Reported measurements

## PbMg0.2467Nb0.4933Ti0.26O3 ((110) plate, DC poled along thickness, along [110])
Experimental results
piezoelectric coefficient d33: 970 pC/N

## K0.5Na0.5NbO3 (flux grown)
Experimental results
piezoelectric coefficient d33: 148 pC/N

## K0.44Na0.52Li0.04Nb0.84Ta0.10Sb0.06O3 (ceramic, [001]-textured ceramic, Lotgering factor 91%, along [001], 298 K)
Experimental results
piezoelectric coefficient d33: 416 pC/N

## BaTiO3 (ceramic, perovskite, poled)
Experimental results
piezoelectric coefficient d33: 192 pC/N

## (Bi0.5Na0.5TiO3)0.93(BaTiO3)0.07 (0.16 wt% In2O3 added)
Experimental results
piezoelectric coefficient d33: 205 pC/N

## K0.5Na0.5NbO3 (ceramic, perovskite, air-fired, 298 K)
Experimental results
piezoelectric coefficient d33: 80 pC/N

## BaTiO3 (ceramic, poled, thickness expansion mode, varies with composition and fabrication)
Experimental results
piezoelectric coefficient d33: 140 pC/N

## K0.5Na0.5NbO3 (approximate, converse effect at 2 Hz, unpoled, multidomain, along [1-31])
Experimental results
piezoelectric coefficient d33: 80 pC/N

## BaTiO3 (ceramic, average grain size 7 um, conventionally sintered)
Experimental results
piezoelectric coefficient d33: 419 pC/N

## Pb(Zn0.3333Nb0.6667)O3 (perovskite, effective coefficient along cut direction, along [001])
Experimental results
piezoelectric coefficient d33: 1100 pC/N

## BaTiO3 (ceramic, poled, grain size 2.1 um, domain size 50 nm)
Experimental results
piezoelectric coefficient d33: 350 pC/N

## Bi0.38Sc0.38Pb0.62Ti0.62O3 (ceramic, rhombohedral perovskite)
Experimental results
piezoelectric coefficient d33: 290 pC/N